Reported measurements

By experiment, one obtains for P (white, 293 K) a density of 1.825 g/cm³.
By experiment, one obtains for ZnTe (F-43m, zincblende, 300 K) a density of 5.65 g/cm³.